Researchers measured LaCo2B2 (I4/mmm, polycrystal, ThCr2Si2 type) and found that its unit cell is a = 3.61 Å, c = 10.2 Å.
Researchers measured GeP (ZnS structure, phase synthesised at high pressure) and found that its unit cell is a = 5.463 Å.
Researchers measured FeMn2(PO4)2(OH)(H2O)2 (landesite, Pbna setting) and found that its unit cell is a = 9.458 Å, b = 10.185 Å, c = 8.543 Å.
Researchers measured Ca2Al4Si4O15(OH)2(H2O)4 (partheite) and found that its unit cell is c = 9.31 Å.
Researchers measured HfGeO4 (I41/a, scheelite) and found that its unit cell is c = 10.5 Å.
When ZrS2 (hP3) is measured, the unit cell is a = 3.66 Å.
When WO2Cl2 is measured, the unit cell is a = 14.42 Å, b = 3.89 Å, c = 7.68 Å.
Researchers measured ZrAl3 (I4/mmm, D0_23) and found that its unit cell is a = 4.007 Å, c = 17.286 Å.
When Nb0.8Ru0.2 (Im-3m, bcc) is measured, the unit cell is a = 3.23 Å.
Researchers measured Cs2Sn4Se9(H2O) (orthorhombic) and found that its unit cell is a = 13.514 Å, b = 12.54 Å, c = 12.679 Å.
When Na4P2O6(H2O)10 is measured, the unit cell is a = 16.97 Å, b = 6.97 Å, c = 14.5 Å.
When Cu5FeS4 (Fm-3m, bornite, cubic) is measured, the unit cell is a = 10.94 Å.
Researchers measured Y3Ge5 (Y3Ge5 type) and found that its unit cell is a = 5.752 Å, b = 17.288 Å, c = 13.698 Å.
When Li2ZnSiS4 (orthorhombic) is measured, the unit cell is a = 12.892 Å, b = 7.774 Å, c = 6.145 Å.
When NiF2 (tetragonal) is measured, the unit cell is a = 4.651 Å, c = 3.084 Å.
Researchers measured CdGa2Te4 (I-4) and found that its unit cell is c = 11.8 Å.
When Pb0.78Sn0.22Te (monoclinic, 8 K) is measured, the unit cell is a = 4.528 Å, b = 12.798 Å, c = 4.522 Å.
When Ga0.05In0.95Sb (polycrystal) is measured, the unit cell is a = 6.453 Å.
Researchers measured ErMnO3 (P63cm, hexagonal) and found that its unit cell is a = 6.112 Å, c = 11.42 Å.
Researchers measured LiGaGe2S6 (orthorhombic) and found that its unit cell is a = 11.925 Å, b = 22.647 Å, c = 6.831 Å.
When CuI (metastable hexagonal) is measured, the unit cell is a = 4.25 Å, c = 20.86 Å.
Researchers measured NaSmTiO4 (P4/nmm) and found that its unit cell is a = 3.761 Å, c = 12.634 Å.
When CuKPO4 is measured, the unit cell is a = 17.94 Å.
When Cu2CdSiTe4 (tetragonal) is measured, the unit cell is a = 6.101 Å.
Researchers measured Sc2(MoO4)3 (orthorhombic) and found that its unit cell is a = 13.242 Å, b = 9.544 Å, c = 9.637 Å.
Researchers measured S (face-centred orthorhombic) and found that its unit cell is c = 24.46 Å.
Researchers measured TlClO4 (orthorhombic) and found that its unit cell is a = 9.439 Å, b = 5.892 Å, c = 7.515 Å.
Researchers measured Bi1.6Pb0.4Sr2Ca2Cu3O10 (Bi2223) and found that its unit cell is a = 5.413 Å, b = 5.413 Å, c = 37.1 Å.
When MoC (γ) is measured, the unit cell is a = 2.898 Å, c = 2.809 Å.
Researchers measured Cu6O8YCl (Fm-3m, powder, 298 K) and found that its unit cell is a = 9.256 Å.
Researchers measured Sr3Ga2P4 (monoclinic, 200 K) and found that its unit cell is a = 13.152 Å, b = 10.199 Å, c = 6.629 Å.
When Ag70Au10Sb20 (powder, Cu3Ti type) is measured, the unit cell is a = 2.989 Å, b = 5.177 Å, c = 4.813 Å.